Measured properties

- MgSiO3 (at 589 nm, orthorhombic perovskite, greatest principal value): refractive index (experimental) 1.738
- PbFe2(AsO4)2(OH)2 (at 589 nm, carminite, natural mineral, Cornwall, middle principal value): refractive index (experimental) 2.05
- CaHPO4(H2O)2 (C2/c, at 589 nm, brushite, middle principal value): refractive index (experimental) 1.544
- CaV6O16(H2O)9 (at 589 nm, hewettite, middle principal value): refractive index (experimental) 2.18
- AsI3 (R-3, at 656 nm, D0_5, trigonal, in the basal plane): refractive index (experimental) 2.59
- Tm2O3 (at 589 nm, C-type): refractive index (experimental) 1.951
- ZnTh(NO3)6(H2O)8 (at 589 nm, least principal value): refractive index (experimental) 1.519
- CaF2 (visible): refractive index (experimental) 1.435
- Mn(OH)2 (at 589 nm, pyrochroite, greatest principal value): refractive index (experimental) 1.72
- BiNi2OH(AsO4)2(H2O) (at 589 nm, greatest principal value): refractive index (experimental) 1.97
- As8Se92 (amorphous, at 5000 nm): refractive index (experimental) 2.48
- Na2Ca2(Al2Si3O10)3(H2O)8 (at 589 nm, mesolite, approximate, least principal value): refractive index (experimental) 1.504
- KAlSiO4 (at 589 nm, kaliophilite, along c, 298 K): refractive index (experimental) 1.533
- ZnS (infrared window material): refractive index (experimental) 2.25
- MgAlBO4 (at 589 nm, sinhalite, mean index): refractive index (experimental) 1.68
- NaAl3(PO4)2(OH)4 (P21/c, at 589 nm, brazilianite, Palermo sample, greatest principal value): refractive index (experimental) 1.623